Experimental results

GaAs (for Cd) | experimental | solid solubility 5e+19 per cm³
CdTe (maximum, at maximum Cd vapor pressure, temperature approximate, for Ge, 1173 K) | experimental | solid solubility 4e+18 per cm³
GaAs (film, maximum, electrically active limit, MBE-grown, for Si) | experimental | solid solubility 1.3e+19 per cm³
SiC (P63mc, 6H, maximum, above 2500 C, for Ti) | experimental | solid solubility 3.3e+17 per cm³